formula, source, unit cell
"CrIn8S13 (spinel, CrS-In2S3 solid solution)", lab-measured, a = 10.7 Å
"CdGeP2 (I-42d, chalcopyrite, 298 K)", lab-measured, c = 10.82 Å
"HgBa2Ca3Cu4O10 (Hg-1234, annealed in oxygen flow at 300 C, underdoped)", lab-measured, "a = 3.85 Å, c = 19.01 Å"
"Ti50Re47Pt3 (Pm-3m, CsCl type)", lab-measured, a = 3.11 Å
"LiGa (Fd-3m, NaTl type, 300 K)", lab-measured, a = 6.15 Å
"CuAs2O4 (powder, trippkeite)", lab-measured, a = 8.57 Å
"Al2W3O12 (ceramic, orthorhombic, 298 K)", lab-measured, "a = 9.09 Å, b = 12.53 Å, c = 9.01 Å"
GdGa (CrB type), lab-measured, a = 4.34 Å